Fe4N (film, γ', second sextet of relative intensity 1; nitrided layer on cast steel, for Fe, 298 K) by measurement -> hyperfine field 21.9 T
YFe2 (for Fe, 4.2 K) by measurement -> hyperfine field 21.34 T
SrFe12O19 (powder, M-type hexagonal ferrite, 2a octahedral site, for Fe, 298 K) by measurement -> hyperfine field 50.31 T
Nd (cubic site, for Nd) by measurement -> hyperfine field 225 T